{"formula": "CsH3(SeO3)2 (phase I, Se(2)-O(4), for Se-O, 298 K)", "source": "experimental", "bond length [Å]": 1.7}
{"formula": "MgSiO3 (perovskite, shortest of eight Mg-O distances, for Mg-O)", "source": "experimental", "bond length [Å]": 2}